When Mg1.8Fe0.2SiO4 (olivine, derived from measured elastic moduli at T, elastic, 1000 K) is measured, the Debye temperature is 688 K. When Ir (fcc, calorimetric, 298 K) is measured, the Debye temperature is 228 K.